Band-gap energy
- LaCu₂Si₂: 0 eV
- Cu₂BaSiSe₄: 2.62 eV